| formula | standard entropy [J/(mol K)], experimental |
|---|---|
| Fe3C (orthorhombic) | 108 |
| Ag9GaSe6 (298 K) | 742.9 |
| Mo2S3 (P21/m, monoclinic, 298 K) | 115 |
| Ca3(AsO4)2 (298 K) | 226 |